Measured properties

- BiSI (approximate; BiOI contamination observed on sample surface): ionisation energy (measured) 6.1 eV
- CuSbS2 (film, hydrazine solution-processed film): ionisation energy (measured) 5.2 eV
- InSb ((110) face, p-type, 5e14 cm-3, 300 K): ionisation energy (measured) 4.8 eV
- CdSe (photothreshold): ionisation energy (measured) 6.6 eV
- InSb: ionisation energy (measured) 4.8 eV